Measured properties

formula & method & resistivity [μΩ cm] \\
\hline
TiSe2 (P-3m1, 1e+20 carriers per cm³, C6, p-type semimetal, along c, 298 K) & experiment & 3000 \\